OsZr is a metal, with no band gap. The conduction band of OsS2 lies 2.0 eV above its valence band.